Laboratory data

## BaTi4O9 (ceramic, at 4.0 GHz)
Experimental results
static permittivity: 38

## BaTi5O11 (ceramic, microwave frequency)
Experimental results
static permittivity: 42

## Pb2Nb2O7 (ceramic, distorted fluorite, rhombohedral, 673 K)
Experimental results
static permittivity: 80

## Co2O3 (spinel type)
Experimental results
static permittivity: 9.6